Values from experiment

Experiments find that LiFeNi3TeO8 (spinel, relative to 125Sb in Cu, for Te, 77 K) has an isomer shift of -1 mm/s. Experiments find that H2IrCl6 (193Ir 73 keV line, against 193Os/Os source, for Ir, 4.2 K) has an isomer shift of -1.5 mm/s.